formula	extinction coefficient (lab-measured)
InP (at 221.4 nm, 524 K)	2.3266
Os (polycrystal, at 12398 nm)	50.23
W (film, at 1500 nm, indicative, varies with preparation)	4.85
AuSbTe2 (amorphous, film, at 650 nm)	3.2
InP (at 399.9 nm, 300 K)	1.8317
GaP (at 66680 nm)	0.00531
GaAs (at 251 nm, 298 K)	4.1
Ag (at 589 nm, bulk sample, 298 K)	3.94
Pt (film, at 480 nm)	2.5
GaP (at 206.6 nm)	2.69
C (amorphous, film, at 632 nm, diamond-like carbon, laser-ablated from graphite, 248 nm, 1.4e8 W/cm2, 15-27% sp2)	0.035
In (film, at 550 nm, 295 K)	4.7
As40Se60 (amorphous, film, at 632.8 nm, before light exposure)	0.036
Sr (at 633 nm)	3.22
PbSe (at 10420 nm)	0.0012
CrO3 (film, at 564 nm)	0.07